Measured properties

composition	heat of adsorption (measured) [kJ/mol]
Ag ((111) face, molecular, initial, stronger of two states listed, for O2)	38
Pd (step sites, (100) vicinal 8 deg, <100> steps, zero coverage limit, for Xe)	41.4
Cr (chemisorption enthalpy, for H2)	188
Zr (for CO, 298 K)	606.7